NaCl (for Na) by measurement -> vacancy migration energy 74 kJ/mol
CoO (singly ionised cation vacancies, from chemical diffusion coefficient, for Co, 1273 to 1523 K) by measurement -> vacancy migration energy 102.58 kJ/mol
FeAl (Pm-3m, B2, approximate value) by measurement -> vacancy migration energy 165 kJ/mol
NaCl (approximate, for Cl) by measurement -> vacancy migration energy 109 kJ/mol